| compound | isomer shift [mm/s], lab-measured |
|---|---|
| CsAuI3 (I4/mmm, distorted perovskite, Au(III) site, relative to metallic gold, for Au) | 1.71 |